Experimental results

Task: give the experimental result for Ni2P (P-62m, Fe2P type).
Answer: unit cell c = 3.388 Å

Task: give the experimental result for K6P6O18 (Pa-3).
Answer: unit cell a = 15.753 Å

Q: What unit cell has been measured for TbCo1.8Ga1.2 (P63/mmc, CeNi3 type)?
A: a = 5.161 Å, c = 16.34 Å.

Task: give the experimental result for N2H5N3.
Answer: unit cell a = 5.663 Å, b = 5.506 Å, c = 12.436 Å